Experimental results

Q: What work function has been measured for Pd ((100) face)?
A: 5.5 eV.

Task: give the experimental result for Mo (Im-3m, A2).
Answer: work function 4.3 eV

Task: give the experimental result for GaAs ((100) face, 1e+18 carriers per cm³, p-type, Be-doped, c(8x2) Ga-rich reconstruction, 100 K).
Answer: work function 5.2 eV

Task: give the experimental result for CrSi (1400 K).
Answer: work function 3.4 eV

Q: What work function has been measured for Th (Richardson T^2 equation)?
A: 3.4 eV.

Task: give the experimental result for CuO.
Answer: work function 5.9 eV

Task: give the experimental result for W (polycrystal, foil).
Answer: work function 4.6 eV

Task: give the experimental result for Cs2CO3 (film, before annealing).
Answer: work function 3.5 eV

Q: What work function has been measured for W (Richardson plot value, 1400 to 2400 K)?
A: 4.5 eV.

Task: give the experimental result for Mg.
Answer: work function 3.7 eV

Q: What work function has been measured for Ta (Richardson value with A = 60 A/cm2/K2)?
A: 4.1 eV.

Task: give the experimental result for ThO2.
Answer: work function 2.7 eV

Q: What work function has been measured for GaAs (F-43m, zincblende, 300 K)?
A: 4.7 eV.

Q: What work function has been measured for Pd (carefully out-gassed surface)?
A: 5 eV.

Q: What work function has been measured for Ce?
A: 2.9 eV.

Q: What work function has been measured for Ho2O3 (film, coating on metal, extrapolated to 0 K from linear high-temperature fit)?
A: 2.3 eV.